Values from experiment

Experiment gives TiO2 (film, atmospheric plasma-sprayed coating, lamellar) a Vickers hardness of 10 GPa.
Experiments find that NbB2 has a Vickers hardness of 26 GPa.
Experiment gives Al2O3 (polycrystal) a Vickers hardness of 16 GPa.
Experiment gives ZrC a Vickers hardness of 29 GPa.
Experiments find that Al2O3 (R-3c, ceramic, α (corundum), 500 g load, >99.7% purity, without MgO, density 3.6-3.85 g/cm3, 298 K) has a Vickers hardness of 16 GPa.
Experiments find that Ti2AlN has a Vickers hardness of 3.5 GPa.
Experiments find that TaC has a Vickers hardness of 15 GPa.
Experiment gives Al2O3 (corundum) a Vickers hardness of 21 GPa.
Experiments find that Fe80P13C7 (amorphous) has a Vickers hardness of 7.5 GPa.
Experiments find that Yb2Si2O7 (β) has a Vickers hardness of 7.3 GPa.
Experiments find that LaPO4 (ceramic, bulk, sintered at 1600 C) has a Vickers hardness of 5 GPa.
Experiments find that Cu (fcc) has a Vickers hardness of 0.37 GPa.
Experiments find that MgAl2O4 (Fd-3m, ceramic, spinel, spark plasma sintered at 1350 C) has a Vickers hardness of 17 GPa.
Experiment gives MoSi2 (approximate) a Vickers hardness of 9 GPa.
Experiment gives Ti2AlC (polycrystal, spark plasma sintered, 98.6% dense, 298 K) a Vickers hardness of 4.3 GPa.
Experiments find that BC5 (cubic) has a Vickers hardness of 71 GPa.